{"formula": "Nd1.85Ce0.15CuO4", "source": "measured", "superconducting temperature [K]": 21}
{"formula": "Nb3Sn", "source": "measured", "superconducting temperature [K]": 18.9}
{"formula": "LaFeAsO0.95F0.05 (resistive midpoint, nominal composition)", "source": "measured", "superconducting temperature [K]": 16.8}
{"formula": "ZrN", "source": "measured", "superconducting temperature [K]": 11}
{"formula": "NbN (film, cubic, grown on MgO (100) at 400 °C)", "source": "measured", "superconducting temperature [K]": 16.1}
{"formula": "PbMo6S8 (R-3, polycrystal, Chevrel phase, nominal composition)", "source": "measured", "superconducting temperature [K]": 13.2}
{"formula": "Tl0.5Pb0.5Sr2CaCu2O7 (polycrystal)", "source": "measured", "superconducting temperature [K]": 81}
{"formula": "Pb (bulk)", "source": "measured", "superconducting temperature [K]": 7.18}
{"formula": "YBa2Cu3O7 (oxygen content 7-delta)", "source": "measured", "superconducting temperature [K]": 85}
{"formula": "NbRe (I-43m, A12 (chi phase))", "source": "measured", "superconducting temperature [K]": 9.7}
{"formula": "CeCu2Si2 (tetragonal, annealed crystal)", "source": "measured", "superconducting temperature [K]": 0.63}
{"formula": "YBa2Cu3O6.85 (orthorhombic, maximum, optimum oxygen content)", "source": "measured", "superconducting temperature [K]": 94}